Measured properties

[experimental] InP (acceptor, substitutional, for Cr): defect level below the conduction band = 0.39 eV
[experimental] Si (n-type float-zone Si, for C-H complex): defect level below the conduction band = 0.16 eV
[experimental] Al0.5Ga0.5Sb (film, deep donor (DX-like), thermal activation energy from Hall measurement, for Te): defect level below the conduction band = 0.12 eV
[experimental] Si (interstitial C, acceptor, for C): defect level below the conduction band = 0.1 eV
[experimental] Si (for Re): defect level below the conduction band = 0.5 eV
[experimental] Si (for BiOi pair (interstitial boron-interstitial oxygen)): defect level below the conduction band = 0.26 eV
[experimental] Ge (donor, for Te): defect level below the conduction band = 0.1 eV
[experimental] Si (S0 (neutral charge state) deep level, thermal emission activation energy, for S): defect level below the conduction band = 0.3 eV
[experimental] Si (acceptor, -/0 transition, emission activation energy, for vacancy-oxygen pair): defect level below the conduction band = 0.17 eV
[experimental] Si (for Ni): defect level below the conduction band = 0.43 eV
[experimental] CaF2 (divalent rare-earth ion, photoionization threshold, for Pr, 300 K): defect level below the conduction band = 1.3 eV
[experimental] SiC (P63mc, film, 4H, Z1/Z2 level, carbon-vacancy related, epilayer, for C vacancy): defect level below the conduction band = 0.66 eV
[experimental] Si (donor, probably interstitial, for Ta): defect level below the conduction band = 0.58 eV
[experimental] GaN (carbon-related deep level, for C): defect level below the conduction band = 2.05 eV
[experimental] SiC (P63mc, 4H, donor, deeper level, for Cr): defect level below the conduction band = 0.74 eV
[experimental] GaAs (film, EL2, double donor, thermal activation energy, for As antisite): defect level below the conduction band = 0.8 eV